Reported measurements

## TlClS (at 589 nm)
Lab-measured results
refractive index: 2.18